{"formula": "Pb1.2Mo6Se8 (upper end of transition, lower end 3.97 K)", "source": "lab-measured", "superconducting temperature [K]": 4.32}
{"formula": "Nb0.2Mo0.2Re0.2Ru0.2Rh0.2 (hcp)", "source": "lab-measured", "superconducting temperature [K]": 6.13}
{"formula": "Re0.56Nb0.11Ti0.11Zr0.11Hf0.11 (P63/mmc, C14 hexagonal Laves (MgZn2 type))", "source": "lab-measured", "superconducting temperature [K]": 4.4}
{"formula": "YPt2B2C (polycrystal, onset, approximate, as arc-melted sample with impurity phases)", "source": "lab-measured", "superconducting temperature [K]": 7}
{"formula": "Ru3Si2Th", "source": "lab-measured", "superconducting temperature [K]": 3.98}
{"formula": "NbSe2", "source": "lab-measured", "superconducting temperature [K]": 7.2}
{"formula": "Hf0.07Mo0.93C (Fm-3m, B1)", "source": "lab-measured", "superconducting temperature [K]": 8.2}
{"formula": "Nb3Sn (approximate)", "source": "lab-measured", "superconducting temperature [K]": 18}